Researchers measured GaAs (highest experimental value, Hall, 77 K) and found that its hole mobility is 7500 cm²/(V s).

When B (β-rhombohedral) is measured, the hole mobility is 2 cm²/(V s).